Values from experiment

Experiment gives Pd ((210) face, initial, low coverage, for CO) a heat of adsorption of 36 kcal/mol. Experiments find that Ta (film, zero coverage, evaporated film, for H2) has a heat of adsorption of 45 kcal/mol. Experiments find that Ta (film, initial heat, dissociative adsorption, for CO, 300 K) has a heat of adsorption of 135 kcal/mol. Experiment gives C (graphite, graphitized carbon black, initial differential heat, approximate, for diethyl ether) a heat of adsorption of 8.6 kcal/mol. Experiments find that Ti (film, initial heat, low coverage, evaporated film, for CO2) has a heat of adsorption of 191 kcal/mol. Experiment gives W (desorption energy, for CO) a heat of adsorption of 80 kcal/mol. Experiments find that Cr2O3 (van der Waals adsorption, for He, 82 to 195 K) has a heat of adsorption of 0.6 kcal/mol. Experiments find that Mn2O3 (chemisorption, low coverage, surface pre-oxidized in oxygen, for CO2, 298 K) has a heat of adsorption of 23 kcal/mol. Experiment gives Mn2O3 (chemisorbed as carbonate, for CO2) a heat of adsorption of 23 kcal/mol. Experiments find that Rh (initial heat, per mole H2, for H2) has a heat of adsorption of 28 kcal/mol. Experiment gives Rh ((111) face, low coverage, per adsorbed atom, for O) a heat of adsorption of 102 kcal/mol. Experiments find that NiO (outgassed surface, for CO2) has a heat of adsorption of 28 kcal/mol. Experiments find that CoCl2 (zero surface coverage, for n-hexane, 323 to 353 K) has a heat of adsorption of 8.2 kcal/mol. Experiments find that Cu ((111) face, initial heat, for CO) has a heat of adsorption of 12 kcal/mol. Experiments find that Pt ((111) face, for NO) has a heat of adsorption of 28 kcal/mol. Experiment gives Ag ((110) face, bond energy relative to gaseous O atom, for O) a heat of adsorption of 78 kcal/mol. Experiments find that C (powder, graphite, graphitized thermal carbon black, for cyclohexane, 373 K) has a heat of adsorption of 8.7 kcal/mol. Experiments find that W ((110) face, M-H bond energy, relative to free H atoms, derived from H2 desorption energy, for H) has a heat of adsorption of 68 kcal/mol. Experiment gives ZnCr2O4 (spinel, initial heat, fast chemisorption, for CO) a heat of adsorption of 15 kcal/mol. Experiment gives Rh ((111) face, low coverage, molecular adsorption, for NO) a heat of adsorption of 26 kcal/mol. Experiment gives Cr2O3 (powder, outgassed at 400 C, small gas charges, for CO, 90 K) a heat of adsorption of 13 kcal/mol. Experiment gives Cr2O3 (largely chemisorption, for O2, 273 K) a heat of adsorption of 50 kcal/mol. Experiments find that Pt ((111) face, atomic adsorption, per adatom relative to free atom, for O) has a heat of adsorption of 85 kcal/mol. Experiments find that C (graphite, graphitized carbon black, isosteric, zero-coverage limit, for C2H4, 313 to 403 K) has a heat of adsorption of 4.4 kcal/mol. Experiment gives Ni ((100) face, low coverage, dissociative adsorption, for H2) a heat of adsorption of 23 kcal/mol. Experiments find that Pt (for H2) has a heat of adsorption of 16 kcal/mol. Experiment gives W (polycrystal, desorption activation energy, first order, for Ag) a heat of adsorption of 67 kcal/mol. Experiments find that Ni ((100) face, atomic hydrogen, fourfold hollow site, relative to free H atom, for H) has a heat of adsorption of 63 kcal/mol. Experiments find that W (desorption energy, dilute layer, for Th) has a heat of adsorption of 204 kcal/mol. Experiments find that W ((111) face, metal-N bond energy, per N atom relative to free N atoms, for N) has a heat of adsorption of 151 kcal/mol. Experiments find that Ni (film, zero coverage, weak Type C chemisorption, for N2, 77 K) has a heat of adsorption of 10 kcal/mol. Experiments find that Ni ((100) face, M-H bond energy, relative to free H atoms, derived from H2 desorption energy, for H) has a heat of adsorption of 63 kcal/mol.